Experimental results

Measurements on Cu0.57Zr0.43 (amorphous, metallic glass, approximate value, low-temperature limit, calorimetric) yield a Debye temperature of 200 K.
By experiment, one obtains for CaTiO3 (perovskite, from room-temperature elastic moduli, elastic, 298 K) a Debye temperature of 750 K.
By experiment, one obtains for SiO2 (low quartz, from averaged shear and compressional velocities, elastic) a Debye temperature of 574 K.
By experiment, one obtains for CsF (Fm-3m, rocksalt, low-temperature limit, elastic) a Debye temperature of 174 K.
By experiment, one obtains for Al (from electrical resistivity, resistivity) a Debye temperature of 395 K.
By experiment, one obtains for Ir (from about half the Debye temperature up to it, calorimetric) a Debye temperature of 285 K.
Measurements on Ru (P63/mmc, hcp) yield a Debye temperature of 600 K.
Measurements on BN (F-43m, zincblende, derived from infrared spectrum) yield a Debye temperature of 1700 K.
Measurements on Cu (from general Cv-T curve, calorimetric) yield a Debye temperature of 313 K.
By experiment, one obtains for Ti (α, hcp) a Debye temperature of 426 K.
Measurements on Yb0.1Co4Sb12 (skutterudite, nominal composition, measured void occupancy 7.6%, diffraction) yield a Debye temperature of 274 K.
Measurements on ZnSe (extrapolated to 0 K, calorimetric) yield a Debye temperature of 271 K.
By experiment, one obtains for Pr a Debye temperature of 110 K.
Measurements on CO2 (solid, from low-temperature heat capacity, calorimetric) yield a Debye temperature of 140 K.
By experiment, one obtains for MgSiO3 a Debye temperature of 710 K.
Measurements on WSi2 (from fit to resistivity curve, along [110], resistivity) yield a Debye temperature of 568 K.
Measurements on Sn (white tin) yield a Debye temperature of 196 K.
Measurements on YbB6 yield a Debye temperature of 763 K.
Measurements on Be (P63/mmc, hcp, low-temperature limit (0 K), calorimetric) yield a Debye temperature of 1470 K.
Measurements on RbBr (Fm-3m, NaCl structure, elastic, 298 K) yield a Debye temperature of 136 K.
Measurements on Se (hexagonal, calorimetric) yield a Debye temperature of 151.7 K.
Measurements on NaCl (Fm-3m, halite) yield a Debye temperature of 306 K.
By experiment, one obtains for Zn (elastic) a Debye temperature of 303 K.
Measurements on CuGaSe2 (I-42d, chalcopyrite) yield a Debye temperature of 275 K.
By experiment, one obtains for Ca (Fm-3m, fcc) a Debye temperature of 234 K.
By experiment, one obtains for Li (from Cv at this temperature, calorimetric, 130 K) a Debye temperature of 408 K.
Measurements on CuGaTe2 yield a Debye temperature of 183 K.
By experiment, one obtains for Pt (low temperature, calorimetric) a Debye temperature of 233 K.
Measurements on Cu (Bloch-Grüneisen fit, high-temperature value (theta/3 to theta), resistivity) yield a Debye temperature of 320 K.
By experiment, one obtains for Ta0.08Nb0.08Hf0.28Zr0.28Ti0.28 (calorimetric) a Debye temperature of 184 K.
By experiment, one obtains for Pb0.884Cd0.116Te (cation site, from mean-square displacements, diffraction) a Debye temperature of 114.5 K.
By experiment, one obtains for Tl (calorimetric) a Debye temperature of 96 K.